Laboratory data

KTiOAsO4 (orthorhombic, unclamped, along axis 1) | measured | static permittivity 12
TiO2 (P42/mnm, rutile, at 5.5 GHz, along c, 299 K) | measured | static permittivity 163.2
La14Mg6Ti9O45 (ceramic, at 7.9 GHz) | measured | static permittivity 27.5
PbZr0.53Ti0.47O3 (ceramic, bulk ceramic, approximate value) | measured | static permittivity 1000
LiBr (table mostly at 300 K) | measured | static permittivity 13.2
BaNi2Al0.86Fe15.14O27 (polycrystal, W-type hexaferrite, at 9.5 GHz, isotropic sample, 298 K) | measured | static permittivity 15.1
KH2Al3(SiO4)3 (mica, at 1 MHz, 298 K) | measured | static permittivity 6.6
SrTiO3 (cubic perovskite, approximate, 298 K) | measured | static permittivity 300
ReSi1.75 | measured | static permittivity 70
NaCl (at 1 MHz, 358 K) | measured | static permittivity 5.98
SrLaGaO4 | measured | static permittivity 22
Pb0.6Ca0.4Fe0.45Nb0.45Sn0.1O3 (ceramic, at microwave frequency) | measured | static permittivity 142.6
Na2CO3 (at 0.2 MHz, 291 K) | measured | static permittivity 8.75
ZnSnAs2 (along c, 300 K) | measured | static permittivity 15.6
SiO2 (quartz, x-cut, along a) | measured | static permittivity 4.6
Pb0.91La0.09Zr0.635375Ti0.342125O3 (film, 1 kHz-1 MHz, low field) | measured | static permittivity 1000